Laboratory data

[experimental] SiC (ceramic, pressureless sintered, density 3163 kg/m3): Poisson's ratio = 0.16
[experimental] SrF2: Poisson's ratio = 0.29
[experimental] Cu (polycrystal, fcc): Poisson's ratio = 0.33
[experimental] MgO (ceramic, approximate, 298 K): Poisson's ratio = 0.17
[experimental] Hf0.9Y0.2O2.1 (Fm-3m, fluorite, Hill average of measured single-crystal constants, 298 K): Poisson's ratio = 0.324
[experimental] V (quasi-isotropic, 298 K): Poisson's ratio = 0.3617
[experimental] TiC (ceramic, cubic): Poisson's ratio = 0.19
[experimental] Al2O3 (R-3c, ceramic, α, 99.9% pure, grain size 1-6 um, density 3.96 g/cm3): Poisson's ratio = 0.22
[experimental] W (polycrystal, commercial purity, 298 K): Poisson's ratio = 0.28